Measured properties

Q: What elastic constant C33 has been measured for La3Ga5.5Nb0.5O14 (langasite type)?
A: 264.65 GPa.

Task: give the experimental result for Al2O3 (R-3c, sapphire).
Answer: elastic constant C33 503.3 GPa

Q: What elastic constant C33 has been measured for Si3N4 (ceramic, β, single-crystal constants from X-ray elastic constants via Kröner model, gas-pressure sintered)?
A: 466 GPa.

Q: What elastic constant C33 has been measured for Bi2Te3 (R-3m, 300 K)?
A: 47.68 GPa.

Task: give the experimental result for Zn (P63/mmc, hcp, 295 K).
Answer: elastic constant C33 63.47 GPa

Task: give the experimental result for Sc (hexagonal, 298 K).
Answer: elastic constant C33 107 GPa

Q: What elastic constant C33 has been measured for Al0.85Sc0.15N (film, c-textured film)?
A: 270 GPa.

Task: give the experimental result for SiO2 (α quartz, constant electric field, 298 K).
Answer: elastic constant C33 107.1 GPa

Task: give the experimental result for Al2O3 (1300 K).
Answer: elastic constant C33 456.2 GPa

Task: give the experimental result for K2Pt(CN)4Br0.3(H2O)3 (zero sound, protonated, tetragonal, 290 K).
Answer: elastic constant C33 33 GPa

Q: What elastic constant C33 has been measured for Ca6Al2(SO4)3(OH)12(H2O)26 (ettringite)?
A: 55 GPa.

Q: What elastic constant C33 has been measured for CdS (P63mc, wurtzite, 300 K)?
A: 93.8 GPa.

Q: What elastic constant C33 has been measured for Al2O3?
A: 490.2 GPa.

Task: give the experimental result for V2O3 (298 K).
Answer: elastic constant C33 316 GPa

Task: give the experimental result for MgF2.
Answer: elastic constant C33 201 GPa

Task: give the experimental result for Mg0.8Fe0.2SiO3 (orthorhombic pyroxene, 298 K).
Answer: elastic constant C33 210.4 GPa

Task: give the experimental result for Ca3(VO4)2 (R3c, II, trigonal).
Answer: elastic constant C33 119.76 GPa

Q: What elastic constant C33 has been measured for Bi (trigonal, 293 K)?
A: 38.1 GPa.

Task: give the experimental result for Be2SiO4 (R-3, phenacite, 298 K).
Answer: elastic constant C33 391 GPa

Task: give the experimental result for Mg1.8Fe0.2SiO4 (olivine, 700 K).
Answer: elastic constant C33 220.6 GPa

Q: What elastic constant C33 has been measured for HoNi2B2C (77 K)?
A: 282.9 GPa.

Q: What elastic constant C33 has been measured for CaCO3 (R-3c, calcite)?
A: 85.3 GPa.

Task: give the experimental result for BaSO4 (barite, 298 K).
Answer: elastic constant C33 108.4 GPa

Q: What elastic constant C33 has been measured for Ag2Al (P63/mmc, hcp, adiabatic, 298 K)?
A: 168.5 GPa.